Some typical values of the band gap are 1.86 eV for thallium selenoiodide and 0.72 eV for AgTlSe2.